{"formula": "Sc (295 K)", "source": "lab-measured", "resistivity [μΩ cm]": 48}
{"formula": "Pu (polycrystal, alpha, 273 K)", "source": "lab-measured", "resistivity [μΩ cm]": 146}
{"formula": "Er (along a, 298 K)", "source": "lab-measured", "resistivity [μΩ cm]": 88}
{"formula": "Zn (hexagonal, in the basal plane, 298 K)", "source": "lab-measured", "resistivity [μΩ cm]": 5.9}
{"formula": "Cd (P63/mmc, hcp, 291 K)", "source": "lab-measured", "resistivity [μΩ cm]": 7.6}
{"formula": "TiSi2 (film, lowest reported thin-film value, 295 K)", "source": "lab-measured", "resistivity [μΩ cm]": 13}
{"formula": "Mo5Si3 (film, deposited film, may depend on deposition, 293 K)", "source": "lab-measured", "resistivity [μΩ cm]": 47}
{"formula": "Fe (200 K)", "source": "lab-measured", "resistivity [μΩ cm]": 5.2}
{"formula": "Eu (polycrystal, bcc, 500 K)", "source": "lab-measured", "resistivity [μΩ cm]": 120}
{"formula": "Cd84Yb16 (quasicrystal, 298 K)", "source": "lab-measured", "resistivity [μΩ cm]": 180}
{"formula": "CoSi2 (film, co-sputtered, on n+ polysilicon, 300 K)", "source": "lab-measured", "resistivity [μΩ cm]": 25}
{"formula": "Cu (Fm-3m, fcc)", "source": "lab-measured", "resistivity [μΩ cm]": 1.7}
{"formula": "Co3B (290 K)", "source": "lab-measured", "resistivity [μΩ cm]": 50}
{"formula": "VB2 (1300 K)", "source": "lab-measured", "resistivity [μΩ cm]": 71}
{"formula": "W (conductivity, rounded to one figure)", "source": "lab-measured", "resistivity [μΩ cm]": 5}
{"formula": "Pt0.929Cr0.071 (2 wt% Cr alloy, 293 K)", "source": "lab-measured", "resistivity [μΩ cm]": 30}